Reported measurements

Researchers measured ZnSe ((110) face) and found that its ionisation energy is 6.82 eV. When InAs ((100) face, MBE-grown surface) is measured, the ionisation energy is 5.4 eV. Researchers measured InSb (photoemission threshold) and found that its ionisation energy is 4.8 eV. Researchers measured InP (F-43m, (110) face, zincblende, 300 K) and found that its ionisation energy is 5.69 eV. Researchers measured SnO2 (film, 7.5% Mg-doped, spin-coated) and found that its ionisation energy is 8.58 eV. Researchers measured ZnO (n-type, depends on adsorbed gases) and found that its ionisation energy is 7.3 eV. Researchers measured Si ((111) face, cleaved, 2x1 reconstructed surface, 298 K) and found that its ionisation energy is 5.32 eV. Researchers measured AgBr and found that its ionisation energy is 6.6 eV.